Task: give the experimental result for Si (intrinsic, for C).
Answer: activation energy of diffusion 3.1 eV

Q: What activation energy of diffusion has been measured for Fe (γ, for C)?
A: 1.405 eV.

Task: give the experimental result for Ge (for Tl, 1073 to 1203 K).
Answer: activation energy of diffusion 3.42 eV

Task: give the experimental result for Fe (α, for C).
Answer: activation energy of diffusion 0.87267 eV

Task: give the experimental result for Al (self-diffusion, for Al).
Answer: activation energy of diffusion 1.2467 eV

Q: What activation energy of diffusion has been measured for TaN (Fm-3m, film, NaCl type, single-crystal film, for Cu)?
A: 3.27 eV.

Q: What activation energy of diffusion has been measured for Na (Im-3m, bcc, for Na, 273 to 370 K)?
A: 0.438 eV.

Task: give the experimental result for Si (for Al).
Answer: activation energy of diffusion 3 eV

Q: What activation energy of diffusion has been measured for Si (intrinsic, neutral vacancy term, dominant at low concentration, for P)?
A: 3.66 eV.

Task: give the experimental result for SiO2 (amorphous, first of two listed sets, D0 8.2e-10 cm2/s, for Au).
Answer: activation energy of diffusion 0.8 eV

Q: What activation energy of diffusion has been measured for Ti0.98V0.02 (β, for V, 1173 to 1521 K)?
A: 1.7172 eV.

Q: What activation energy of diffusion has been measured for Al2O3 (lattice diffusion, for Al)?
A: 4.9334 eV.

Task: give the experimental result for Cu (for Au).
Answer: activation energy of diffusion 1.9471 eV

Q: What activation energy of diffusion has been measured for Al (self-diffusion, for Al)?
A: 1.4 eV.

Task: give the experimental result for H3OUO2AsO4(H2O)3 (for H).
Answer: activation energy of diffusion 0.8 eV

Q: What activation energy of diffusion has been measured for Ag0.523Zn0.477 (β, for Ag)?
A: 0.76321 eV.

Task: give the experimental result for GaSb (self-diffusion, for Ga).
Answer: activation energy of diffusion 3.15 eV

Q: What activation energy of diffusion has been measured for Ta (for C, 403 to 2613 K)?
A: 1.6739 eV.

Task: give the experimental result for InAs (F-43m, zincblende, for In).
Answer: activation energy of diffusion 4 eV

Q: What activation energy of diffusion has been measured for Si (for Ge)?
A: 5.14 eV.

Task: give the experimental result for Al2O3 (undoped, for O).
Answer: activation energy of diffusion 6.1 eV

Q: What activation energy of diffusion has been measured for GaAs (concentration dependence not accounted for, for Zn)?
A: 2.49 eV.

Task: give the experimental result for Si3N4 (amorphous, film, LPCVD film with about 3 at% H, approximate value, for H, 973 to 1273 K).
Answer: activation energy of diffusion 3 eV

Task: give the experimental result for Si (neutral-vacancy component of diffusivity, for Sb).
Answer: activation energy of diffusion 3.65 eV

Task: give the experimental result for Si (interstitial Fe, intrinsic diffusion without ion pairing, for Fe).
Answer: activation energy of diffusion 0.67 eV

Task: give the experimental result for Fe3O4 (polycrystal, composition Fe2.993O4, for Fe, 1023 to 1273 K).
Answer: activation energy of diffusion 2.38 eV

Q: What activation energy of diffusion has been measured for NiO (bulk (lattice) diffusion, for Co)?
A: 2.52 eV.

Q: What activation energy of diffusion has been measured for Cu (host contains 4 percent Al, for Al)?
A: 1.7432 eV.

Task: give the experimental result for Fe (γ (fcc), self-diffusion, for Fe).
Answer: activation energy of diffusion 2.8 eV

Q: What activation energy of diffusion has been measured for Ni (Fm-3m, fcc, for Ni)?
A: 2.88 eV.

Task: give the experimental result for NaCl (extrinsic range, impurity-controlled, for Na, 623 to 773 K).
Answer: activation energy of diffusion 0.77 eV

Q: What activation energy of diffusion has been measured for GaAs (slow component, near-surface region, for Ag, 773 to 1073 K)?
A: 1.5 eV.